## W (180 K)
Measured results
linear thermal expansion coefficient: 3.9 10⁻⁶/K